Experimental results

Task: give the experimental result for TiN (cubic, 293 K).
Answer: density 5.4 g/cm³

Task: give the experimental result for CuSO4(H2O)5 (chalcanthite).
Answer: density 2.286 g/cm³